Experimental results

According to lab measurements, Sr(N3)2 (orthorhombic, for Sr-N) has a bond length of 2.63 Å.